Experiments find that Rh0.756Cr0.244 (P63/mmc, ε hcp, quenched from 900 °C) has a unit cell of a = 2.691 Å, c = 4.309 Å.

Experiment gives CsSnI3 (P4/mbm, β, tetragonal, phase stable between 351 and 426 K) a unit cell of a = 8.772 Å, c = 6.261 Å.

Experiment gives Ni2FeGa (Heusler, cubic parent phase, 298 K) a unit cell of a = 5.74 Å.

Experiments find that NbC0.884 (fcc, 293 K) has a unit cell of a = 4.469 Å.

Experiments find that DyCr3S6 (orthorhombic) has a unit cell of c = 10.52 Å.

Experiment gives Ir (cubic) a unit cell of a = 3.84 Å.

Experiments find that GaTe (GaTe type, monoclinic) has a unit cell of a = 17.404 Å.

Experiment gives Gd2Fe14B a unit cell of a = 8.74 Å.

Experiments find that K2Ca2(SO4)3 (calcium langbeinite, orthorhombic, low-temperature phase, below 184 C) has a unit cell of a = 10.334 Å, b = 10.501 Å, c = 10.186 Å.

Experiments find that Pb4K(PO4)3 (apatite) has a unit cell of a = 9.81 Å, c = 7.28 Å.

Experiment gives Cs2NaCuF6 (R-3m, 12L elpasolite, Cs2NaCrF6 type) a unit cell of a = 6.214 Å, c = 30.03 Å.

Experiment gives KFe3FeSi3O10(OH)2 (ferriannite, 298 K) a unit cell of a = 5.43 Å, b = 9.404 Å, c = 10.341 Å.

Experiments find that GdBa2Cu3O6.06 (P4/mmm, tetragonal, 10 K) has a unit cell of a = 3.872 Å, c = 11.807 Å.

Experiment gives YbNiB4 (298 K) a unit cell of a = 5.865 Å, b = 11.371 Å, c = 3.388 Å.

Experiments find that MnAs (hexagonal) has a unit cell of a = 3.716 Å, c = 5.704 Å.

Experiments find that La2Hf2O7 (Fd-3m, powder, pyrochlore, calcined at 1200 °C) has a unit cell of a = 10.753 Å.